Reported measurements

composition, source, electron mobility [cm²/(V s)]
"Si (n-type, doping below 1e15 cm-3, approximate)", experimental, 1400
"InAs0.4P0.6 (film, n-type, 5e15 to 1e16 per cm3, single-crystal epitaxial film 50-150 um thick, 300 K)", experimental, 3500
"ZnO (film, n-type polycrystalline sputtered film, limited by crystallite boundary scattering, Hall)", experimental, 0.4
"Al0.09Ga0.91N (5e+18 carriers per cm³, Hall, 300 K)", experimental, 35
"PbTe (2.1e+19 carriers per cm³, n-type, Bi-doped, 0.53 at. %, Hall, 77 K)", experimental, 2800
"Ca (Hall, 298 K)", experimental, 52
Hg0.79Cd0.21Te (77 K), experimental, 200000
Si, experimental, 1430
"InAs0.9Sb0.1 (film, 6.8e+16 carriers per cm³, n-type, MBE layer on semi-insulating GaAs, Hall, 298 K)", experimental, 12700
"GaAs (film, n-type, Ge-doped, MBE-grown, 77 K)", experimental, 80000
ZnSe (300 K), experimental, 500
"GaAs0.5Sb0.5 (film, 8e+15 carriers per cm³, n-type, lattice matched to InP, 77 K)", experimental, 6200
"SiC (P63mc, 1e+16 carriers per cm³, 6H, carriers is donor doping density, along c)", experimental, 60
"CoSb3 (1e+18 carriers per cm³, skutterudite, 298 K)", experimental, 175
"ZnO (film, 5.1e+19 carriers per cm³, 5 mol% F doped, polycrystalline spray-deposited film, Hall, 298 K)", experimental, 2
"ZnO (film, 4e+20 carriers per cm³, In-doped, rf sputtered at 90 C, Hall)", experimental, 20